Task: give the experimental result for ZnMo8O10 (I41md).
Answer: unit cell a = 5.9 Å, c = 24.84 Å

Task: give the experimental result for SrSe.
Answer: unit cell a = 6.24 Å

Q: What unit cell has been measured for Fe2O3 (powder, γ, equiaxed fine particles, undoped)?
A: a = 8.35 Å.

Q: What unit cell has been measured for Li0.5Rh2In0.5O4 (spinel, 1:1 tetrahedral cation order)?
A: a = 8.61 Å.

Task: give the experimental result for Cu7Te4 (film, β1, hP22, composition assumed).
Answer: unit cell a = 8.28 Å, c = 7.22 Å

Q: What unit cell has been measured for B (R-3m, β-rhombohedral)?
A: a = 10.94 Å, c = 23.79 Å.

Task: give the experimental result for BiAsO4 (tetragonal).
Answer: unit cell a = 5.09 Å, c = 11.72 Å

Task: give the experimental result for BiVO4 (monoclinic scheelite).
Answer: unit cell a = 5.2 Å, b = 11.7 Å, c = 5.09 Å

Q: What unit cell has been measured for Zn2Nd8(SiO4)6O2 (P63/m)?
A: a = 9.5 Å, c = 6.95 Å.

Task: give the experimental result for Se (Fd-3m, β'-Se cubic).
Answer: unit cell a = 6.04 Å

Task: give the experimental result for Mg0.9237Co0.0763O (Fm-3m, powder, rock salt (MgO type), high-surface-area powder, outgassed at 700 C in vacuo).
Answer: unit cell a = 4.22 Å

Q: What unit cell has been measured for Au74.5In25Pt0.5 (powder, beta-Cu3Ti type, orthorhombic, annealed 4 days at 400 C)?
A: a = 5.84 Å, b = 5.14 Å, c = 4.72 Å.

Task: give the experimental result for (Pb2FeS3)0.58NbS2 (orthorhombic misfit layer, NbS2 sublattice).
Answer: unit cell a = 3.33 Å

Q: What unit cell has been measured for LiBH4 (P63mc, polycrystal, hexagonal, high-temperature phase, above about 116 C)?
A: a = 4.28 Å, c = 6.95 Å.

Task: give the experimental result for PrCo2B2 (I4/mmm, 298 K).
Answer: unit cell c = 9.93 Å

Q: What unit cell has been measured for KAlSi2O6 (leucite, cubic, high-temperature form, stable above 625 C)?
A: a = 13.4 Å.

Task: give the experimental result for Th0.925Tm0.075O1.9625 (Fm-3m, fluorite, 298 K).
Answer: unit cell a = 5.6 Å

Task: give the experimental result for BaBi3 (tetragonal).
Answer: unit cell a = 5.19 Å, c = 5.16 Å

Q: What unit cell has been measured for InSc3 (P63/mmc, D0_19)?
A: a = 6.42 Å, c = 5.18 Å.

Task: give the experimental result for KCl (Fm-3m, NaCl structure).
Answer: unit cell a = 6.28 Å

Q: What unit cell has been measured for LaBi (Fm-3m, NaCl type (B1))?
A: a = 6.57 Å.

Q: What unit cell has been measured for In0.5Al0.5P (F-43m, zincblende)?
A: a = 5.65 Å.

Q: What unit cell has been measured for PrFe6.1Ga5.9 (I4/mmm, ThMn12 type)?
A: a = 8.71 Å, c = 5.1 Å.

Q: What unit cell has been measured for SnNi5.81Te2 (tetragonal, 153 K)?
A: a = 3.76 Å, c = 19.41 Å.